Laboratory data

[measured] SbI3 (298.15 K): heat capacity = 98 J/(mol K)
[measured] Ni (293 K): heat capacity = 26 J/(mol K)
[measured] BaCO3 (298 K): heat capacity = 85 J/(mol K)
[measured] Mo (298.15 K): heat capacity = 24 J/(mol K)
[measured] Ir (288 K): heat capacity = 24 J/(mol K)
[measured] H2O (P63/mmc, ice Ih): heat capacity = 38 J/(mol K)
[measured] Cu (mean value from 0 C): heat capacity = 25 J/(mol K)
[measured] Na0.74K0.26AlSi2.20O6.40(H2O)2.39 (merlinoite, 298.15 K): heat capacity = 334 J/(mol K)
[measured] Na (Im-3m, bcc, 298 K): heat capacity = 28 J/(mol K)
[measured] Na2O (298.15 K): heat capacity = 71 J/(mol K)
[measured] Na (bcc, 298 K): heat capacity = 28 J/(mol K)
[measured] ZrI4 (298 K): heat capacity = 128 J/(mol K)
[measured] C (graphite, pyrolytic, 300 K): heat capacity = 8.5 J/(mol K)
[measured] C (Fd-3m, diamond, at 273 or 293 K): heat capacity = 6.1 J/(mol K)
[measured] AlBr3 (298 K): heat capacity = 102 J/(mol K)
[measured] Tb (300 K): heat capacity = 28 J/(mol K)
[measured] MgSiO3 (clinoenstatite, 298 K): heat capacity = 82 J/(mol K)
[measured] Si (Fd-3m, diamond, 298 K): heat capacity = 20 J/(mol K)
[measured] Na2HPO4(H2O)12: heat capacity = 546 J/(mol K)
[measured] FeCl3 (298 K): heat capacity = 97 J/(mol K)
[measured] Bi2O3 (298.15 K): heat capacity = 114 J/(mol K)
[measured] In2O3 (298 K): heat capacity = 100 J/(mol K)
[measured] Sm2O3 (Ia-3, cubic, Mn2O3 type): heat capacity = 116 J/(mol K)
[measured] Cr (293 K): heat capacity = 22 J/(mol K)